When Cr2N (hexagonal, 298 K) is measured, the formation enthalpy is -125.5 kJ/mol.
When AlF3 is measured, the formation enthalpy is -1573 kJ/mol.
Researchers measured Ti5Si3 (P63/mcm, Mn5Si3 type, 298 K) and found that its formation enthalpy is -580 kJ/mol.
When MgBr2(H2O)6 (C2/m, monoclinic, 298.15 K) is measured, the formation enthalpy is -2407 kJ/mol.
Researchers measured KAlSiO4 (kaliophilite, 298 K) and found that its formation enthalpy is -2108 kJ/mol.
When Fe3O4 (magnetite, 298 K) is measured, the formation enthalpy is -1120.9 kJ/mol.
Researchers measured Fe2O3 (hematite, 298 K) and found that its formation enthalpy is -825.6 kJ/mol.
When CaAl2Al2Si2O10(OH)2 (margarite, 298 K) is measured, the formation enthalpy is -6236.6 kJ/mol.
Researchers measured GaAs (F-43m, zincblende, 298 K) and found that its formation enthalpy is -83.7 kJ/mol.
When UO2.25 (298.15 K) is measured, the formation enthalpy is -1128 kJ/mol.
When Cu2S (298.15 K) is measured, the formation enthalpy is -81.17 kJ/mol.
Researchers measured AlBr3 (298 K) and found that its formation enthalpy is -526 kJ/mol.
Researchers measured Cs2SeO4 (298 K) and found that its formation enthalpy is -1140.4 kJ/mol.
Researchers measured MgNH4AsO4(H2O)6 (298 K) and found that its formation enthalpy is -3315 kJ/mol.
When Cu2O (cuprite, 298 K) is measured, the formation enthalpy is -170.6 kJ/mol.
When ScAs (Fm-3m, NaCl type, 298 K) is measured, the formation enthalpy is -272.7 kJ/mol.
When SrF2 (298 K) is measured, the formation enthalpy is -1217.7 kJ/mol.
When Pb(OH)2 (298.15 K) is measured, the formation enthalpy is -516.01 kJ/mol.
Researchers measured CePO4 (P21/c, monazite, 298 K) and found that its formation enthalpy is -1978 kJ/mol.
When FeS (298 K) is measured, the formation enthalpy is -102 kJ/mol.
When SbCl3 (298 K) is measured, the formation enthalpy is -382 kJ/mol.
Researchers measured Cu2S (298 K) and found that its formation enthalpy is -81 kJ/mol.
Researchers measured Sm2O3 and found that its formation enthalpy is -1827 kJ/mol.
Researchers measured Rb2UO4 (298.15 K) and found that its formation enthalpy is -1922.7 kJ/mol.
Researchers measured TiS (hexagonal, 298 K) and found that its formation enthalpy is -272 kJ/mol.
When Th2S3 (orthorhombic, 298 K) is measured, the formation enthalpy is -1083.2 kJ/mol.
When CaBr2 (Pnnm, CaCl2 type) is measured, the formation enthalpy is -683 kJ/mol.
Researchers measured PrO2 (298 K) and found that its formation enthalpy is -962.96 kJ/mol.
When NaReO4 (298.15 K) is measured, the formation enthalpy is -1042 kJ/mol.
Researchers measured TiC (298 K) and found that its formation enthalpy is -183.7 kJ/mol.
When CrB2 (hexagonal) is measured, the formation enthalpy is -129.8 kJ/mol.
When Ni(IO3)2(H2O)4 is measured, the formation enthalpy is -1681 kJ/mol.